Laboratory data

compound, source, band gap [eV]
K3Sb (α), measured, 1.1
"Si (from slope of log resistance against 1/T, intrinsic resistance vs temperature)", measured, 1.12
"CaTiO3 (perovskite, commercial sample)", measured, 3.49
"AlN (P63mc, wurtzite, 300 K)", measured, 6.28
La2.1Pb2Bi5.9S14 (orthorhombic), measured, 0.95
CsGeI3, measured, 1.53
"InAs (zinc-blende, 298 K)", measured, 0.36
"InAs (F-43m, zincblende, direct, extrapolated to 0 K, 0 K)", measured, 0.42
"AlSb (indirect, 0 K)", measured, 1.75
"HgGa2Se4 (I-4, defect chalcopyrite, 298 K)", measured, 1.95
Mg2SiO4 (forsterite), measured, 8.8
AgInS2 (approximate), measured, 1.87
"WO3 (indirect, approximate)", measured, 2.8
"ZnIn2S4 (spinel, photoluminescence and resonant Raman, 80 K)", measured, 2.4
SbSBr (photoconductivity spectrum), measured, 2.2
"C (Fd-3m, diamond, indirect, cryogenic temperature)", measured, 5.5
Sr2CdGe2OS6 (tetragonal), measured, 3.62
"TiO2 (P42/mnm, rutile, slightly oxygen-deficient, 300 K)", measured, 3.03
CsCdDySe3 ((001) face), measured, 2.51
VS4 (approximate), measured, 1.0
"TiO2 (P42/mnm, rutile, direct, approximate)", measured, 3.0
"SiC (P63mc, 4H, indirect, 300 K)", measured, 3.2
"P (monolayer, phosphorene (black phosphorus monolayer), quasiparticle gap of monolayer, polarization-resolved photoluminescence, 298 K)", measured, 2.2
"Bi2Te3 (R-3m, rhombohedral)", measured, 0.15
"AgGaS2 (I-42d, direct, absorption, 77 K)", measured, 2.75
"In2Te3 (F-43m, sphalerite, high-temperature form, 298 K)", measured, 1.04
Cs2BiAgCl6 (double perovskite), measured, 2.77
CdTe (approximate), measured, 1.47
"Zr0.8Y0.2O1.9 (yttria-stabilized zirconia, approximate composition)", measured, 5.2
"SrTiO3 (perovskite, indirect)", measured, 3.25
"KTaO3 (Pm-3m, cubic perovskite, first of two analyses of same data, Faraday effect, 286 K)", measured, 3.77
"CdGeAs2 (crystalline state, from electrical measurements, electrical)", measured, 0.53